Measured properties

Task: give the experimental result for CaMgSi2O6 (C2/c, pyroxene (diopside)).
Answer: longitudinal speed of sound 7.84 km/s